Measured properties

Experiment gives La2Co14B (4c site, for Co, in the basal plane, 4.2 K) a hyperfine field of 12.77 T.
Experiment gives Fe3Sn (P63/mmc, DO19, for Fe, 473 K) a hyperfine field of 23.1 T.
Experiments find that Gd1.85Sr0.15Cu0.99Fe0.01O4 (polycrystal, T', D site (interstitial oxygen), from relaxation lineshape, for Fe, 4.2 K) has a hyperfine field of 45 T.
Experiments find that Gd3In (dilute 119Sn impurity in host, for Sn, 5 K) has a hyperfine field of 37 T.